{"formula": "KCl (Fm-3m, at 185.2 nm, sylvine, 291 K)", "source": "experimental", "refractive index": 1.827}
{"formula": "C (Fd-3m, diamond, average over visible wavelengths)", "source": "experimental", "refractive index": 2.42}